[experimental] Al (Fm-3m, fcc, heat of atomization): cohesive energy = 326 kJ/mol
[experimental] La (heat of atomisation): cohesive energy = 431 kJ/mol
[experimental] Ir (standard enthalpy of atomisation, 298 K): cohesive energy = 669 kJ/mol
[experimental] Pb (heat of sublimation at 25 C, 298 K): cohesive energy = 196.4 kJ/mol
[experimental] Rh (standard enthalpy of atomization at 298 K, 298 K): cohesive energy = 556 kJ/mol
[experimental] Ho (0 K): cohesive energy = 302.6 kJ/mol
[experimental] Se (0 K): cohesive energy = 237 kJ/mol
[experimental] Hf (atomisation enthalpy at 298.15 K, 298.15 K): cohesive energy = 619 kJ/mol